{"formula": "GaInP2 (p-type layer in tandem cell)", "source": "lab-measured", "band gap [eV]": 1.83}
{"formula": "Cu2S (p-type)", "source": "lab-measured", "band gap [eV]": 1.0}
{"formula": "ZnIn2S4", "source": "lab-measured", "band gap [eV]": 2.2}
{"formula": "La0.5467Li0.36TiO3 (perovskite)", "source": "lab-measured", "band gap [eV]": 3.37}
{"formula": "GaSb (direct, 300 K)", "source": "lab-measured", "band gap [eV]": 0.71}
{"formula": "Cu2ZnSiS4 (orthorhombic)", "source": "lab-measured", "band gap [eV]": 3.04}
{"formula": "Zn3P2 (indirect)", "source": "lab-measured", "band gap [eV]": 1.38}
{"formula": "In0.49Ga0.51P (film, E0 critical point, partially ordered, undoped, spectroscopic ellipsometry)", "source": "lab-measured", "band gap [eV]": 1.87}
{"formula": "GaP (300 K)", "source": "lab-measured", "band gap [eV]": 2.26}
{"formula": "PbSe (direct, at L point, 300 K)", "source": "lab-measured", "band gap [eV]": 0.27}
{"formula": "PbTe (conduction band minimum at L, 300 K)", "source": "lab-measured", "band gap [eV]": 0.32}
{"formula": "SiC (6H, 300 K)", "source": "lab-measured", "band gap [eV]": 3.08}
{"formula": "GaSb (direct, magnetoabsorption)", "source": "lab-measured", "band gap [eV]": 0.81}
{"formula": "YFeO3 (perovskite, approximate, charge-transfer gap)", "source": "lab-measured", "band gap [eV]": 2.2}
{"formula": "GaAs (direct, at 0 or 4 K, 4 K)", "source": "lab-measured", "band gap [eV]": 1.5}
{"formula": "SiC (4H, approximate, 298 K)", "source": "lab-measured", "band gap [eV]": 3.25}
{"formula": "InSe (layered, indirect)", "source": "lab-measured", "band gap [eV]": 1.29}
{"formula": "TiO2 (I41/amd, anatase)", "source": "lab-measured", "band gap [eV]": 3.26}
{"formula": "ZrO2 (amorphous, film, atomic-layer deposited on Si)", "source": "lab-measured", "band gap [eV]": 5.65}
{"formula": "Mg2SiO4 (forsterite)", "source": "lab-measured", "band gap [eV]": 7.8}
{"formula": "CdS (direct)", "source": "lab-measured", "band gap [eV]": 2.59}
{"formula": "ZnO (P63mc, wurtzite, low temperature)", "source": "lab-measured", "band gap [eV]": 3.44}
{"formula": "PbSe (Fm-3m, rock salt, direct, at L point, bulk)", "source": "lab-measured", "band gap [eV]": 0.28}
{"formula": "ZnS (direct, bulk)", "source": "lab-measured", "band gap [eV]": 3.66}